Laboratory data

Fe (Im-3m, α, for Co) by measurement -> activation energy of diffusion 2.3417 eV
SiO2 (amorphous, film, network oxygen diffusion, for O) by measurement -> activation energy of diffusion 4.7 eV
CaF2 (approximate, above about 900 C, neutron-irradiated, gas release, for Ar) by measurement -> activation energy of diffusion 3 eV
Pb (Fm-3m, fcc, self-diffusion, for Pb) by measurement -> activation energy of diffusion 1.13 eV
Ti (β, for N, 1173 to 1843 K) by measurement -> activation energy of diffusion 1.46 eV
Pt (for Au, 850 to 1265 K) by measurement -> activation energy of diffusion 2.61 eV
Ti (Im-3m, β, below about 1200 C, for Nb) by measurement -> activation energy of diffusion 1.5134 eV
CdTe (self-diffusion, Te saturated, for Cd, 783 to 1193 K) by measurement -> activation energy of diffusion 2.44 eV